Experimental results

Na3AlF6 (monoclinic, I2_6 type) | measured | unit cell a = 7.769 Å, b = 5.593 Å
Pu2C3 (cubic, 1773 K) | measured | unit cell a = 8.34 Å
NONbF6 (cubic) | measured | unit cell a = 10.22 Å
NaCl (Fm-3m, NaCl structure) | measured | unit cell a = 5.627 Å
Ag2In2GeSe6 | measured | unit cell a = 12.692 Å, b = 7.492 Å, c = 12.644 Å
CuFe4(SO4)6(OH)2(H2O)20 (cuprocopiapite) | measured | unit cell a = 7.34 Å, b = 18.19 Å, c = 7.28 Å
Th7S12 (hexagonal) | measured | unit cell a = 11.063 Å, c = 3.991 Å
Na2Si22O41(OH)8(H2O)6 (kenyaite) | measured | unit cell a = 7.79 Å, b = 19.72 Å, c = 7.3 Å
V3B4 (Ta3B4 type) | measured | unit cell a = 3.03 Å, b = 13.18 Å, c = 2.986 Å
Rb3V2Br9 (P63/mmc, powder, Cs3Cr2Cl9 type) | measured | unit cell a = 7.361 Å, c = 18.53 Å
Ag3CuS2 (I41/amd, jalpaite) | measured | unit cell a = 8.673 Å, c = 11.756 Å
GaN (F-43m, film, zinc-blende, epitaxially grown) | measured | unit cell a = 4.49 Å
La1.85Ba0.15CuO4 (orthorhombic, average structure of twinned crystal, 298 K) | measured | unit cell a = 5.378 Å, b = 5.371 Å, c = 13.234 Å
TiSe2 (trigonal C6, 298 K) | measured | unit cell a = 3.548 Å, c = 5.988 Å
Sr (BCC, above 557 C) | measured | unit cell a = 4.84 Å
Y2BaCuO5 | measured | unit cell a = 12.188 Å, b = 5.662 Å, c = 7.132 Å
Fe2O3 (maghemite (γ)) | measured | unit cell a = 8.351 Å
Fe3O3F (Fd-3m, spinel) | measured | unit cell a = 8.408 Å
ZnAs2 (monoclinic) | measured | unit cell c = 8.01 Å
SrZn5 (orthorhombic Pmcn) | measured | unit cell a = 5.32 Å, b = 6.72 Å, c = 13.15 Å
MnSeO4 (α, NiSO4 type) | measured | unit cell c = 6.8 Å
Ca4Lu6(SiO4)6(OH)2 (P63/m, apatite) | measured | unit cell a = 9.35 Å, c = 6.74 Å
Co3Al3.1Si3.9 (Im-3m, Ge7Ir3 type) | measured | unit cell a = 8.115 Å
LaB5.86 (composition from chemical analysis) | measured | unit cell a = 4.158 Å